Values from experiment

| composition | Vickers hardness [kgf/mm²], lab-measured |
|---|---|
| Al2O3 (film, CVD coating on cemented carbide tool) | 3100 |
| Fe2O3 (hematite, 100 g load, average, natural mineral) | 1038 |
| NbC (face centered cubic) | 2300 |
| LuC2 (polycrystal, arc-melted, 50-300 g load, under oil) | 600 |
| ZrN (film, 100 gf load, indent measured by SEM, 11 um reactively sputtered coating) | 2628 |
| Nb (annealed) | 160 |
| MnS (Fm-3m, alabandite, average, 100 g load) | 167 |
| Ho (P63/mmc, hcp) | 46 |
| Ni (polycrystal, untreated base metal, 50 g load) | 110 |
| Mo (77 K) | 391 |
| TiN (film, approximate, hard coating) | 2000 |
| KB5O8(H2O)4 (5 g load, along a) | 64.4 |
| Ag | 36 |
| MoC | 1800 |
| Li2Si2O5 (amorphous, glass, 1000 g load) | 525 |
| Bi4(GeO4)3 ((100) face) | 561 |
| Pb5Sb4S11 (boulangerite, natural mineral, mean) | 166 |
| C (diamond, approximate value) | 10000 |
| Ru (hcp, 298 K) | 220 |
| TiN (HV 0.05 (50 gf load)) | 2100 |
| Ir (773 K) | 138 |
| Mg (polycrystal, extruded at 350 C) | 38.3 |
| MoB | 2350 |
| AlN (hexagonal) | 1225 |
| BN (cubic, microhardness) | 4000 |
| Zn (polycrystal, as cast) | 28 |
| BeO | 1470 |
| La (α, as cast, 298 K) | 37 |
| Pt0.852Co0.148 (5 wt% Co) | 135 |
| Cr23C6 (approximate) | 1650 |
| Ta (polycrystal, plasma e-beam melted ingot; 101 ppm O, 1.6 ppm H) | 93.6 |
| Fe5Zn21 (film, Γ1, face-centred cubic, HV0.025, layer in hot-dip galvanized coating) | 505 |